Reported measurements

formula, source, second-harmonic coefficient [pm/V]
"ZnO (P63mc, zincite, d33)", experimental, -5.6
"LiTaO3 (at 1064 nm, d31, relative to quartz d11 = 0.3 pm/V)", experimental, 0.85
"Ag3AsS3 (at 10600 nm, d31, absolute value, relative to d22)", experimental, 10
"AgGaS2 (at 10600 nm, tetragonal, d36, 298 K)", experimental, 11
"KH2PO4 (I-42d, at 1064 nm, d36)", experimental, 0.39
GaAs (d14), experimental, 94
"HgGa2S4 (at 1064 nm, d36, absolute value, relative to d11 of quartz)", experimental, 24
"LiTaO3 (at 852 nm, d33, absolute value)", experimental, 15
"K2H(IO3)2Cl (at 1064 nm, d24, relative to LiIO3 d33)", experimental, 0.9
"YCa4O(BO3)3 (at 1064.2 nm, d12)", experimental, 0.24
"HgGa2S4 (at 1064 nm, tetragonal, d36)", experimental, 26
"KB5O8(H2O)4 (at 500 nm, orthorhombic, d32)", experimental, 0.003
"K3Li2Nb5O15 (at 1064.2 nm, d33, relative to quartz d11)", experimental, 10
RbTiOPO4 (d15), experimental, 2